Reported measurements

Experiments find that (NH4)2PtCl6 (Fm-3m, K2PtCl6 type (J1_1)) has a unit cell of a = 9.86 Å.
Experiments find that Cu2CoSnSe4 (cubic) has a unit cell of a = 5.697 Å.
Experiment gives Ca5(PO4)3(OH) (hydroxylapatite, synthetic) a unit cell of c = 6.881 Å.
Experiment gives EuZn (Pm-3m, CsCl type, 298 K) a unit cell of a = 3.808 Å.
Experiments find that AlN (P63mc, 2H) has a unit cell of a = 3.114 Å, c = 4.986 Å.
Experiment gives URh2Si2 (I4/mmm, ThCr2Si2 type) a unit cell of a = 4.009 Å, c = 10.025 Å.
Experiment gives MnIn0.2Cr1.8S4 (Fd-3m, spinel) a unit cell of a = 10.168 Å.
Experiments find that KZr2P3O12 (powder, NASICON (NZP) type) has a unit cell of a = 8.7 Å, c = 23.9 Å.
Experiment gives Cd3.0Pb7.0(PO4)6(OH)2 (P63/m, apatite) a unit cell of a = 9.692 Å, c = 7.174 Å.
Experiments find that K2SO4 (β, arcanite) has a unit cell of a = 7.476 Å, b = 5.763 Å, c = 10.071 Å.
Experiments find that Na30Al30Si66O192(H2O)98 (Im-3m, ZK-5 zeolite) has a unit cell of a = 18.7 Å.
Experiments find that YVO4 (I41/amd, zircon type) has a unit cell of a = 7.123 Å, c = 6.292 Å.
Experiments find that NbC has a unit cell of a = 4.466 Å.
Experiments find that ZnS (8H) has a unit cell of a = 3.82 Å, c = 24.96 Å.
Experiment gives Al45Cr7 (monoclinic) a unit cell of a = 25.196 Å, b = 7.574 Å, c = 10.949 Å.
Experiment gives Sc5Co4Si10 (P4/mbm, Sc5Co4Si10 type) a unit cell of a = 12.013 Å.
Experiment gives K6(Sb12O18)(SbSe3)2 (cetineite, formula omits disordered guest ions and water in channels) a unit cell of a = 14.63 Å, c = 5.616 Å.
Experiment gives Rb2CO3 (P63/mmc, α, 838 K) a unit cell of a = 5.895 Å, c = 7.811 Å.
Experiments find that Co(NH3)5(H2O)SO4Br (Fm-3m, K2PtCl6 type (J1_1)) has a unit cell of a = 10.47 Å.
Experiment gives SiO2 (β-quartz) a unit cell of a = 4.997 Å, c = 5.455 Å.
Experiment gives Pu2B12O18(OH)4Br2(H2O)3.5 a unit cell of a = 8.1 Å, b = 14.635 Å, c = 9.825 Å.
Experiment gives Ni18Bi3AsS16 (I4/mmm, arsenohauchecornite) a unit cell of a = 10.271 Å, c = 10.807 Å.
Experiment gives Ca3(PO4)2 (R-3m, powder, γ (tuite structure), synthetic, made at 14 GPa) a unit cell of a = 5.258 Å, c = 18.705 Å.
Experiments find that Mn (Fm-3m, γ (fcc), above 1079 °C) has a unit cell of a = 3.86 Å.